- Sn (gray, relative to white tin, 298 K): formation enthalpy (measured) -2.09 kJ/mol